Reported measurements

- CoP3 (skutterudite, optical measurements): optical gap (measured) 0.5 eV
- Al2S3 (powder, α, diffuse reflectance, 300 K): optical gap (measured) 4.1 eV
- Ga2Te3 (optical measurements): optical gap (measured) 1.2 eV
- GaAs (film, crystallized by annealing flash-evaporated amorphous film, approximate): optical gap (measured) 1.4 eV
- CdS (film, chemical bath deposited, no magnetic field): optical gap (measured) 2.4 eV
- Ga2Te3 (F-43m, sphalerite, 300 K): optical gap (measured) 1.4 eV
- SrSnO3 (film, Ta-doped, pulsed laser deposited): optical gap (measured) 4.6 eV
- CdTe (F-43m, film, zincblende, direct allowed, flash evaporated, substrate at 100 C, Tauc plot): optical gap (measured) 1.5 eV
- B (R-3m, polycrystal, beta-rhombohedral, from half-maximum wavelength): optical gap (measured) 1.6 eV
- TiO2 (I41/amd, film, anatase, indirect, spray-deposited, 300 nm thick, Tauc plot): optical gap (measured) 3.5 eV
- Si0.9H0.1 (amorphous, film, a-Si:H with about 10% H, plasma-deposited at 270 C, Tauc extrapolation, reflection and transmission, 298 K): optical gap (measured) 1.6 eV
- Al0.5In0.5N (P63mc, film, wurtzite, sputtered on sapphire, degenerate n-type 10^20-10^21 cm-3, Burstein-Moss shifted): optical gap (measured) 2.6 eV
- BaTiO3 (P4mm, tetragonal perovskite, light polarized parallel to c, along c, 298 K): optical gap (measured) 3.4 eV
- BaZn(TeO3)Cl2 (orthorhombic): optical gap (measured) 4.5 eV
- CdTe (approximate value, 298 K): optical gap (measured) 1.4 eV
- ZnTe (film, sputtered, substrate at room temperature): optical gap (measured) 2.3 eV
- CdS (film, grown in 0.077 T field, 85 °C bath, possibly sulfur deficient): optical gap (measured) 2.5 eV
- ZnS (film, magnetron sputtered at 350 C): optical gap (measured) 3.8 eV
- BiSeI (light polarised E perpendicular to c, in the basal plane): optical gap (measured) 1.3 eV
- Al2Te3 (P63mc, wurtzite, 300 K): optical gap (measured) 2.2 eV
- HgCr2Se4 (Fd-3m, spinel, 298 K): optical gap (measured) 0.8 eV
- Ga5Ge40Se55 (amorphous, film, as-evaporated film, 531 nm thick, transmission): optical gap (measured) 2.0 eV
- Mn0.5Cd0.5S (powder, direct-gap plot, (αhν)^2, diffuse reflectance Tauc plot): optical gap (measured) 2.2 eV
- Ag2In2SiSe6 (at fixed absorption level 300 cm-1, optical transmission, 300 K): optical gap (measured) 1.7 eV